compound, source, defect level above the valence band [meV]
"SiC (P63mc, 6H, deep acceptor, tentative assignment, for boron-related D center, 150 to 320 K)", experimental, 575
"CdTe (acceptor on Cd site, 1s3/2 ground state, for Cu)", experimental, 146
"AlN (acceptor, Mg concentration 2e19 cm-3, for Mg)", experimental, 630
"GaAs (acceptor, C on As site, for C)", experimental, 26.6
"GaAs (shallow acceptor ground state, low temperature, for Mg)", experimental, 28.7
"Ge (substitutional, deep acceptor, for Mn)", experimental, 160
"GaAs (acceptor, ground state 1S3/2, low temperature, epitaxial layers, for Si)", experimental, 34.5
"GaN (acceptor, approximate activation energy, for Mg)", experimental, 250
"Ge (acceptor, substitutional Mn, for Mn)", experimental, 160
"Ge (neutral acceptor, ground state, derived from excitation line positions, for Mg)", experimental, 35.83
"Ge (substitutional acceptor, for B)", experimental, 10.82
"Ge (acceptor, substitutional, at liquid-helium temperature, for In)", experimental, 11.7